Measured properties

composition & method & thermal conductivity [W/(m K)] \\
\hline
Al2O3 (ceramic, sintered, 973 K) & experiment & 8 \\
Pt (398 K) & experiment & 71 \\
K1.52Sn2.96Bi7.52Se15 (polycrystal, approximate, ingot, n-type) & experiment & 1.5 \\
BeO (ceramic, α, ~99% pure, 373 K) & experiment & 142 \\
Pt0.442Rh0.558 (373 K) & experiment & 51 \\
ZrB2 (ceramic, hot-pressed at 1800 °C, no additive, 473 K) & experiment & 55.1 \\
UO2 (80 K) & experiment & 4.2 \\
Cu2SnS3 (polycrystal, 298 K) & experiment & 2.8 \\
AlN (ceramic, hexagonal, 97% dense) & experiment & 66 \\
Bi0.5Sb1.5Te3 (298 K) & experiment & 1.05 \\
Ni (99.0% min purity, 293 K) & experiment & 85.4 \\
Bi (along c, 303 K) & experiment & 6.65 \\